Gap
- CePd2In: 0 eV
- Pd3B: 0 eV